When W (Im-3m, bcc, enthalpy of atomization) is measured, the cohesive energy is 203 kcal/mol.

Researchers measured Pd (enthalpy of atomization (sublimation)) and found that its cohesive energy is 93 kcal/mol.

When Er (enthalpy of formation of gaseous atoms at 298 K, 298 K) is measured, the cohesive energy is 76 kcal/mol.

When Li is measured, the cohesive energy is 38 kcal/mol.

When Ga (heat of sublimation to free atoms, 298 K) is measured, the cohesive energy is 66 kcal/mol.

Researchers measured Au (heat of sublimation, 298 K) and found that its cohesive energy is 82 kcal/mol.

Researchers measured Mg (sublimation enthalpy at 298 K, 298 K) and found that its cohesive energy is 35 kcal/mol.

When CuCl is measured, the cohesive energy is 143 kcal/mol.

When Ge (enthalpy of formation of gaseous atoms at 298 K, 298 K) is measured, the cohesive energy is 90 kcal/mol.

Researchers measured Bi (heat of atomization at 25 C, 298 K) and found that its cohesive energy is 48 kcal/mol.

Researchers measured Co (heat of atomization) and found that its cohesive energy is 102 kcal/mol.

When Al (Fm-3m, fcc, heat of sublimation) is measured, the cohesive energy is 78 kcal/mol.

When Nd (dhcp, heat of sublimation at 25 C, 298 K) is measured, the cohesive energy is 78 kcal/mol.

Researchers measured Ag (heat of sublimation at melting point) and found that its cohesive energy is 66 kcal/mol.

When Ba (heat of atomisation at 298 K, 298 K) is measured, the cohesive energy is 42 kcal/mol.

When Mg (sublimation heat at 0 K with zero-point energy added, 0 K) is measured, the cohesive energy is 36 kcal/mol.